Reported measurements

Q: What Vickers hardness has been measured for Al (polycrystal, microhardness at about 40 gf load, non-prestressed, under 100 kgf/cm2 fluid pressure (near ambient))?
A: 22.2 kgf/mm².

Q: What Vickers hardness has been measured for Mo2C (hexagonal, microhardness, 50 g load)?
A: 1500 kgf/mm².